| composition | heat capacity [J/(mol K)], measured |
|---|---|
| Ge (298 K) | 22.49 |
| Mg7Si8O22(OH)2 (anthophyllite, 298 K) | 664.02 |
| Ir (mean over range, 273 to 373 K) | 25.1 |
| Sn (mean over 0 to 100 C, 273 to 373 K) | 27.3 |
| ZnSO4(H2O)7 (298 K) | 379.15 |
| WO3 (298 K) | 73.76 |
| HgCl2 (286 to 371 K) | 78.3 |
| Mn3O4 (hausmannite, 298 K) | 139.66 |
| W (300 K) | 24.29 |
| B (β, 298.15 K) | 11.32 |
| C (graphite, 298 K) | 8.527 |
| Sn (gray, cubic, 298 K) | 25.77 |
| YBa2Cu3O7 (ceramic, 82% dense; temperature not stated; oxygen content printed only as Ox) | 287 |
| CaCl2 (mean over 0 to 100 C, 273 to 373 K) | 76.5 |
| PdTe2 (P-3m1, merenskyite, 298.15 K) | 76.6 |
| Ag (mean over 0 to 100 C, 273 to 373 K) | 24.8 |